Reported measurements

## (NH4)H2PO4 (at 633 nm, along c)
Measured results
refractive index: 1.5

## GaP (zincblende, 298 K)
Measured results
refractive index: 3.5

## Ge (film, infrared)
Measured results
refractive index: 4

## Al2Si2O5(OH)4 (at 589 nm, kaolinite, average for natural mineral, middle principal value)
Measured results
refractive index: 1.6

## CaPd(CN)4(H2O)5 (at 541 nm, orthorhombic, middle principal value)
Measured results
refractive index: 1.6

## FeO(OH) (at 589 nm, goethite)
Measured results
refractive index: 2.4

## Na2PtF6 (middle principal value)
Measured results
refractive index: 1.5

## MgSO3(H2O)6 (at 589 nm, along c)
Measured results
refractive index: 1.5

## La (at 546.1 nm)
Measured results
refractive index: 1.8

## Fe2(SO4)3(H2O)9 (at 589 nm, paracoquimbite, in the basal plane)
Measured results
refractive index: 1.6

## ZnFe2(SO4)4(H2O)14 (at 589 nm, least principal value)
Measured results
refractive index: 1.5

## TiO2 (Pbca, at 589 nm, brookite, yellow light, least principal value)
Measured results
refractive index: 2.6

## Ge28Se60Sb12 (amorphous, at 1500 nm)
Measured results
refractive index: 2.6

## SbTaO4 (at 589 nm, stibiotantalite, greatest principal value)
Measured results
refractive index: 2.5

## SrTiO3 (at 656.3 nm)
Measured results
refractive index: 2.4

## GeO2 (at 589 nm, 4-coordinate polymorph)
Measured results
refractive index: 1.7

## AlP (at the band gap energy)
Measured results
refractive index: 3

## Y3Al5O12 (at 589 nm, garnet, Nd-doped)
Measured results
refractive index: 1.8

## Al2Si4O10(OH)2 (at 589 nm, pyrophyllite, triclinic, least principal value)
Measured results
refractive index: 1.6

## Na2H2P2O7(H2O)6 (monoclinic, single listed value)
Measured results
refractive index: 1.5

## Li3Rb(OH)4 (at 589 nm, orthorhombic crystals, middle principal value)
Measured results
refractive index: 1.5

## Hg(CN)2 (at 589 nm, along c, 298 K)
Measured results
refractive index: 1.5

## TiO2 (approximate)
Measured results
refractive index: 2.4

## HIO3 (at 633 nm, α, along [100])
Measured results
refractive index: 2